Reported measurements

Researchers measured Rb (heat of sublimation at 0 K, 0 K) and found that its cohesive energy is 20.58 kcal/mol. When Cs (heat of atomization, 300 K) is measured, the cohesive energy is 18.7 kcal/mol.